{"formula": "Pt (298 K)", "source": "experimental", "heat capacity [J/(mol K)]": 24.5}
{"formula": "PbBr2 (297 K)", "source": "experimental", "heat capacity [J/(mol K)]": 79.5}
{"formula": "Fe2O3 (hematite, 298 K)", "source": "experimental", "heat capacity [J/(mol K)]": 104.8}
{"formula": "Fe(OH)3", "source": "experimental", "heat capacity [J/(mol K)]": 92.58}
{"formula": "ZnSO4(H2O)6 (298 K)", "source": "experimental", "heat capacity [J/(mol K)]": 358}
{"formula": "S (mean over range, 273 to 373 K)", "source": "experimental", "heat capacity [J/(mol K)]": 22.4}
{"formula": "Al2O3 (mean over 0-100 C, 273 to 373 K)", "source": "experimental", "heat capacity [J/(mol K)]": 78}
{"formula": "PbTe (298 K)", "source": "experimental", "heat capacity [J/(mol K)]": 50.5}